Values from experiment

Researchers measured TmAs (Fm-3m, NaCl type) and found that its Curie-Weiss temperature is 0 K.